In the laboratory, Ag (polycrystal, fcc, Voigt average from single-crystal elastic constants) shows a Poisson's ratio of 0.353.
In the laboratory, SiC shows a Poisson's ratio of 0.193.
In the laboratory, TiC (polycrystal, cubic, 293 K) shows a Poisson's ratio of 0.199.
According to lab measurements, WC has a Poisson's ratio of 0.26.
In the laboratory, Be (polycrystal, grades I-70-H and I-220-H, 298 K) shows a Poisson's ratio of 0.043.
In the laboratory, Bi0.5Sb1.5Te3 (initial sample before powdering, 4 mass% excess Te) shows a Poisson's ratio of 0.292.